Experimental results

[experimental] KH2PO4 (Cr2O7 doped, for H): activation energy of ionic conduction = 0.53 eV